## Fe (α, along [111])
Measured results
Young's modulus: 270 GPa